formula & method & thermal conductivity [W/(cm K)] \\
\hline
Ag (100 K) & experiment & 4.5 \\
In0.44Ga0.56As (polycrystal, undoped or lightly doped, 298 K) & experiment & 0.048 \\
Pt (1200 K) & experiment & 0.775 \\
PtSb2 (8e+17 carriers per cm³, p-type, 77 K) & experiment & 1.13 \\